Reported measurements

UCo (cubic) | lab-measured | unit cell a = 6.36 Å
BaTiO3 (polycrystal, tetragonal perovskite) | lab-measured | unit cell a = 4 Å, c = 4.03 Å
Ti0.75Tc0.25 (Im-3m, bcc (β), as-cast) | lab-measured | unit cell a = 3.18 Å
Cs0.33MoO3 (monoclinic red bronze) | lab-measured | unit cell a = 15.86 Å, b = 7.73 Å, c = 6.41 Å